Values from experiment

InSb (at 488 nm) by measurement -> extinction coefficient 2.19
AlN (at 10600 nm) by measurement -> extinction coefficient 0.035
Si (at 488 nm, 298 K) by measurement -> extinction coefficient 0.08
Rh (film, at 550 nm, indicative, varies with preparation) by measurement -> extinction coefficient 5.016
Si (amorphous, at 632 nm, 298 K) by measurement -> extinction coefficient 0.4
InP (at 488 nm) by measurement -> extinction coefficient 0.54
Pd2Si (at 193.7 nm, hexagonal, in the basal plane) by measurement -> extinction coefficient 1.323
NiSi2 (film, at 213.8 nm, polycrystalline film) by measurement -> extinction coefficient 1.544